Table 5. Band gap of some solids
Material	Eg (eV)
Cu2PbSiS4	1.69
SnTaS2	0